Laboratory data

As measured, Zn (P63/mmc, hcp, 692.65 K) is found to have a density of 6.83 g/cm³. As measured, Cu (wrought metal) is found to have a density of 8.96 g/cm³. Al2O3 (polycrystal, high-purity FP fibre) was studied experimentally, and its density equals 3.96 g/cm³. Cs2SO4 (orthorhombic, 293 K) was studied experimentally, and its density equals 4.24 g/cm³. As measured, K3Co(NO2)6(H2O)1.5 (cubic, 298 K) is found to have a density of 2.6 g/cm³. KAlSi3O8 (potassium feldspar) was studied experimentally, and its density equals 2.5 g/cm³. BeAl2O4 (Pnma, chrysoberyl) was studied experimentally, and its density equals 3.73 g/cm³. As measured, C (hexagonal) is found to have a density of 2.2 g/cm³.